Measured properties

In the laboratory, MnSiO3 (amorphous, glassy, 298 K) shows a formation enthalpy of -307.2 kcal/mol. According to lab measurements, IrO2 (298 K) has a formation enthalpy of -57.4 kcal/mol. In the laboratory, ZrB2 (298.15 K) shows a formation enthalpy of -78 kcal/mol. In the laboratory, Y(ReO4)3 (298 K) shows a formation enthalpy of -701.9 kcal/mol. In the laboratory, NpCl4 (ThCl4 type, 298 K) shows a formation enthalpy of -238 kcal/mol. In the laboratory, MgBr2 (CdI2 type, 298 K) shows a formation enthalpy of -124 kcal/mol. According to lab measurements, Na2ZrSi2O7 (298 K) has a formation enthalpy of -865.93 kcal/mol. In the laboratory, GaSb (298 K) shows a formation enthalpy of -9.9 kcal/mol.